According to lab measurements, MnFe2O4 (Fd-3m, spinel, tetrahedral A site, mixed cation occupancy, for (Mn,Fe)-O) has a bond length of 2.014 Å. According to lab measurements, Sr10(PO4)5.5(BO4)0.5(BO2) (apatite-related, within linear metaborate BO2 group, for B-O) has a bond length of 1.284 Å. According to lab measurements, BeO (P63mc, wurtzite, approximate mean distance, for Be-O) has a bond length of 1.65 Å. According to lab measurements, Mn3B4 (Immm, Ta3B4 type, within one half of the boron double chain, for B-B) has a bond length of 1.75 Å.